Experimental results

| composition | formation enthalpy [kJ/mol], experimental |
|---|---|
| Li2O2 (298 K) | -634 |
| NaVO3 (monoclinic, 298 K) | -1150 |
| ZnS (298 K) | -202 |
| Ca5(PO4)3OH (hydroxyapatite, 298 K) | -6740 |